Laboratory data

Experiments find that NH4Cr(SO4)2(H2O)12 (Pa-3) has a melting point of 94 °C.

Experiment gives WC a melting point of 2830 °C.